Measured properties

compound	superconducting temperature (lab-measured) [K]
Hg (solid, zero magnetic field)	4.154
DyNi2B2C (body-centred tetragonal)	6
Mo5.25Nb0.75Se8 (hR15)	6.2
SiC (Al-doped)	1.5
Tl2Ca2Ba2Cu3O10 (approximate maximum value)	128
SrPd2Ge2 (I4/mmm, polycrystal, ThCr2Si2 type, onset)	3
Am	0.85
YBa2Cu3O6.92 (ceramic, onset of transition)	91.5
PrV2Al20 (RRR about 20, zero field)	0.046
NbS2 (hexagonal)	5.4
Cr8Mo32W12Re35Ru13C20 (β-Mn type)	4.73
GdBa2Cu3O7 (Gd-123 annealed at 450 C for 100 h in flowing O2; oxygen content nominal)	94
YBa2Cu3O7 (orthorhombic, plateau value, oxygen content approximate)	90
PtTa3 (Pm-3n, A15)	0.4
HgBa2CuO4 (Hg-1201, overdoped)	89
La0.8Rh4P12 (Im-3, filled skutterudite)	13.6